PbZr0.53Ti0.47O3 (film, oriented film on substrate, along [111]) | experimental | piezoelectric coefficient d33 180 pC/N
Na0.5K0.5NbO3 (ceramic, poled ceramic) | experimental | piezoelectric coefficient d33 160 pC/N
BaTiO3 (rhombohedral, approximate, engineered-domain crystal poled along [001]c, below room temperature, along [001]) | experimental | piezoelectric coefficient d33 400 pC/N
SrCaBi4Ti5O18 (ceramic) | experimental | piezoelectric coefficient d33 26 pC/N
ZnS (P63mc, wurtzite) | experimental | piezoelectric coefficient d33 3.2 pC/N
KNbO3 (ceramic, conventionally sintered) | experimental | piezoelectric coefficient d33 91.7 pC/N
PbZn0.1Nb0.2Zr0.329Ti0.371O3 (ceramic, perovskite, poled ceramic, 0.65 um grain size) | experimental | piezoelectric coefficient d33 380 pC/N
BaTiO3 (P4mm, tetragonal perovskite, along [001], 298 K) | experimental | piezoelectric coefficient d33 90 pC/N
BiFeO3 (film, rhombohedral) | experimental | piezoelectric coefficient d33 85 pC/N
Na0.5Bi0.5TiO3 (R3c, ceramic, rhombohedral perovskite, hot-pressed, 98% dense, poled, 298 K) | experimental | piezoelectric coefficient d33 93 pC/N
PbZr0.52Ti0.48O3 (ceramic, undoped, poled, approximate) | experimental | piezoelectric coefficient d33 300 pC/N
(Ba0.85Ca0.15)(Zr0.1Ti0.9)O3 (ceramic, 0.07 wt% CeO2 added, sintered at 1350 C, poled at 30 kV/cm) | experimental | piezoelectric coefficient d33 507 pC/N